[measured] TiSi: unit cell = a = 6.544 Å
[measured] UPd2Ge2 (I4/mmm, ThCr2Si2 type): unit cell = a = 4.2 Å, c = 10.23 Å